Experimental results

Measurements on PtSe2 (P-3m1, monolayer, 1T, scanning tunneling spectroscopy) yield a band gap of 1.79 eV. Measurements on CdTe (one of two phases listed, phase not identified, 298 K) yield a band gap of 1.44 eV. By experiment, one obtains for AgSbTe2 (very narrow gap, indirect) a band gap of 0.01 eV. By experiment, one obtains for Fe2O3 (varies somewhat with preparation of electrode material) a band gap of 2.2 eV. By experiment, one obtains for Ga0.516In0.484P (disordered, lattice-matched to GaAs, 298 K) a band gap of 1.91 eV. By experiment, one obtains for SbNbO4 (powder) a band gap of 3.1 eV. By experiment, one obtains for Bi2Te3 (R-3m, tetradymite, approximate) a band gap of 0.15 eV. By experiment, one obtains for Ta2O5 a band gap of 3.9 eV. Measurements on CdSiP2 (I-42d, chalcopyrite, pseudodirect, 77 K) yield a band gap of 2.1 eV. By experiment, one obtains for AgInTe2 (I-42d, chalcopyrite, direct, 77 K) a band gap of 1.04 eV. By experiment, one obtains for InP (zincblende, direct, 0 K) a band gap of 1.42 eV. Measurements on SiC (P63mc, 4H, indirect, exciton energy gap, free-exciton binding energy not added, low temperature, optical absorption and luminescence) yield a band gap of 3.27 eV.